Experimental results

formula	activation energy of ionic conduction (experimental) [eV]
(ZrO2)0.9(Sc2O3)0.1 (for O)	0.65
La0.4Pr0.4Sr0.2Ga0.8Mg0.2O2.8 (ceramic, perovskite, total conductivity in air, partly electronic, for O)	0.91
PbF2 (ceramic, β, for F)	0.45
KF (933 to 1063 K)	2.34
TlCl (from fit of sigma times T, 598 to 653 K)	0.8
SrCl2 (from sigma T fit, 653 to 933 K)	1.25
PbCl2 (near melting point)	0.47
Li1.5Al0.5Ge1.5(PO4)3 (NaSICON, for Li)	0.37
NaCl (high-temperature region, above 723 K, for Na)	1.913
Li1.5Al0.5Ge1.5(PO4)3 (ceramic, NASICON-type, melt-quenched and spark plasma sintered, for Li)	0.38
NH4Cl (CsCl type, extrinsic, proton conduction, for H)	0.15
LiNbO3 (protonic, congruent, Mn-doped, for H)	1.13
LiCl (intrinsic)	1.47
La9.8Si5.7Mg0.3O26.4 (apatite, for O)	0.42
Ce0.8Sm0.15Ca0.04Ba0.01O1.875 (ceramic, total conductivity in air, oxygen content nominal, for O, 623 to 873 K)	0.71
NaCl (one of two parallel contributions, 793 to 1013 K)	2.07
Y0.20Mo0.05Er0.05Bi0.70O1.575 (Fm-3m, ceramic, cubic fluorite, low-temperature range, for O, 723 to 923 K)	0.9425
NaF (Fm-3m, NaCl structure, 603 to 1253 K)	1.42
MgO (intrinsic, high-purity samples, high temperature (above about 1300 K), for Mg)	3.5
Ce0.88Ca0.12O1.88 (Fm-3m, ceramic, fluorite, low-temperature range, associated vacancies, approximate, from sigma T, for O, 573 to 873 K)	0.92
AgCl (from fit of sigma, not sigma T, 373 to 728 K)	0.9
LiBr (intrinsic)	1.29
NaF (intrinsic, for Na)	2.25
LiAlCl4 (for Li)	0.47
Li10GeP2S12 (for Li)	0.3
Li3.32Mg1.32Al20.68O34 (β''-alumina, typical Mg-stabilised composition, for Li)	0.3
Li2O (for Li)	0.94
(H3O)1.66Mg0.66Al10.34O17 (β-alumina, ion rich, y about 0.66, for H, 298 to 673 K)	0.15
RbAg4I5 (approximate value, for Ag)	0.07
Ce0.76Pr0.08Sm0.08Gd0.08O2 (ceramic, electrical conductivity, oxygen-deficient O2-delta, for O)	0.56
PbI2 (high-temperature term, attributed to lead ions, for Pb)	1.3009
Al2O3 (R-3c, α, extrinsic, Ti-doped, for Al)	3.77